Laboratory data

formula & method & linear thermal expansion coefficient [10⁻⁶/K] \\
\hline
AlPO4 (F-43m, powder, high-cristobalite, above the low-high cristobalite transition) & experiment & 1.93 \\